Experimental results

| composition | standard entropy [J/(mol K)], experimental |
|---|---|
| Si3N4 (298.15 K) | 64 |